Band gap
- Na6Cd7S10: 2.62 eV
- CaIn2S4: 1.98 eV